Values from experiment

| formula | unit cell, experimental |
|---|---|
| Sb13Se16Br2(AlCl3.20Br0.80)5 (triclinic) | a = 9.08 Å, b = 19.61 Å, c = 21.51 Å |
| GdScO3 (film, orthorhombic, epitaxial twinned film on SrTiO3(100), a and b not resolved) | b = 5.7 Å |
| Pr2Zr2O7 (Fd-3m, pyrochlore) | a = 10.7 Å |
| Tl3TiF6 | a = 8.88 Å |
| Y (Im-3m, β, bcc, high-temperature phase, stable above 1763 K) | a = 4.11 Å |
| Cs2GeF6 (Fm-3m, K2PtCl6 type (J1_1)) | a = 9.01 Å |
| Co2AlTi (Fm-3m, L2_1 (Heusler)) | a = 5.85 Å |
| KFeF4 (orthorhombic, 298 K) | c = 12.27 Å |
| Mg3(PO4)2(H2O)8 (bobierrite) | a = 9.97 Å, b = 27.71 Å, c = 4.65 Å |
| Sr(Co0.5Sb0.5)O3 (perovskite, (NH4)3FeF6 type) | a = 7.88 Å |
| Co2Al5 (P63/mmc, D8_11 (Co2Al5 type)) | a = 7.66 Å, c = 7.59 Å |
| CuTe (orthorhombic, CuTex, x between 0.93 and 1.00) | a = 3.15 Å, b = 4.07 Å, c = 6.92 Å |
| IrGe1.5S1.5 (cubic) | a = 8.3 Å |
| LiZnAs (F-43m, zincblende) | a = 5.91 Å |
| La2O3 (Ia-3, cubic, Mn2O3 type) | a = 11.42 Å |
| ZrC0.83 (Fm-3m, fcc (B1), maximum over composition, 298 K) | a = 4.7 Å |
| Na3Li5Mn5O9 (R-3m) | a = 3.36 Å, c = 26.12 Å |
| SrCu2O2 (I41/amd) | a = 5.48 Å |
| Cs2HfF6 (P-3m1, powder, hexagonal) | a = 6.39 Å, c = 5 Å |
| Al2TiO5 (pseudobrookite, regression of lattice parameter data, value at 0 C, 273 K) | a = 9.42 Å, b = 9.63 Å, c = 3.59 Å |
| CoSb2 (marcasite type, axes set with a shortest) | c = 6.43 Å |
| (NH4)3PCr4O16 (R3m, hexagonal cell) | a = 12.03 Å, c = 10.03 Å |
| PbAl3(PO4)2(OH)5(H2O) (R-3m, plumbogummite) | a = 7.02 Å |
| Cu2CdSiS4 (orthorhombic, low-temperature modification) | b = 6.49 Å |